Values from experiment

Experiment gives Eu (0 K) a cohesive energy of 1.8 eV per atom.

Experiment gives Rh (Fm-3m, fcc) a cohesive energy of 5.78 eV per atom.

Experiments find that C (diamond) has a cohesive energy of 7.55 eV per atom.

Experiments find that Mg (298 K) has a cohesive energy of 1.55 eV per atom.

Experiments find that Fe (sublimation energy) has a cohesive energy of 4.12 eV per atom.

Experiment gives Ge (0 K) a cohesive energy of 3.85 eV per atom.

Experiment gives K (Im-3m, bcc) a cohesive energy of 0.94 eV per atom.

Experiment gives SnO2 (tetragonal, 0 K) a cohesive energy of 4.7372 eV per atom.

Experiment gives Au (heat of sublimation) a cohesive energy of 3.8 eV per atom.

Experiment gives H2O2 (tetragonal, 0 K) a cohesive energy of 2.9044 eV per atom.

Experiments find that Al9Co2 (derived from measured elemental cohesive energies and formation heat) has a cohesive energy of 3.88 eV per atom.

Experiments find that N (solid, heat of atomization of the solid at its melting point) has a cohesive energy of 4.931 eV per atom.